For Bi2Mo2O9, the band gap is 3.1 eV. E_g(molybdenum(IV) telluride) = 1.0 eV. MoRuP has no band gap: it is a metal. Ag2Mo3Te3O16 has a band gap of 2.85 eV. Ti0.625Mo0.375 has no band gap: it is a metal. Tc3Mo is metallic, so its band gap is 0 eV.